Experimental results

composition, source, melting point [°C]
GaCl2 (orthorhombic), measured, 172.4
CuO (tenorite), measured, 1326
Al2O3, measured, 2044
KBH4, measured, 607
AuCl3 (under 2026 hPa chlorine), measured, 288
MnSe (α), measured, 1535
"Cr2O3 (R-3c, corundum)", measured, 2266
PoCl4 (approximate), measured, 300
BeO, measured, 2550
UN, measured, 2850
Bi12SiO20 (congruent), measured, 880
"MnB (Pnma, orthorhombic)", measured, 1890
Ra, measured, 690
LiBO2, measured, 849
GaGd (incongruent), measured, 1195
"Al2O3 (ruby, Cr-doped, 1.6e19 cm-3)", measured, 2040